Table 9. Band gap of some solids
Material	Eg (eV)
LuGe₂	0
Ru₂Ge₃ (high-temperature)	0.34